Reported measurements

## KAl3Si3O10(OH)2 (at 670 nm, muscovite, middle principal value)
Measured results
refractive index: 1.5899

## NaI (long-wavelength limit, n infinity)
Measured results
refractive index: 1.73

## ZnS (P63mc, at 589 nm, wurtzite, artificial crystals, along c)
Measured results
refractive index: 2.378

## MgAl2O4 (Fd-3m, ceramic, at 546 nm, spinel)
Measured results
refractive index: 1.718

## CaSiO3 (at 589 nm, middle principal value)
Measured results
refractive index: 1.611

## ZnS (at 589 nm, uniaxial crystal, along c, 298 K)
Measured results
refractive index: 2.372

## (NH4)2PdCl4 (at 589 nm, along c)
Measured results
refractive index: 1.553

## Ca8Al4(Al4Si5)O12(OH)36(H2O)10 (P21/m, at 589 nm, vertumnite, least principal value)
Measured results
refractive index: 1.531

## InAs (at 413.3 nm)
Measured results
refractive index: 3.2

## Al2O3 (R-3c, at 700 nm, corundum, grown by heat exchanger method, along c)
Measured results
refractive index: 1.7573

## ZnS (polycrystal, at 13000 nm)
Measured results
refractive index: 2.1507

## Cu3(CO3)2(OH)2 (at 589 nm, azurite)
Measured results
refractive index: 1.76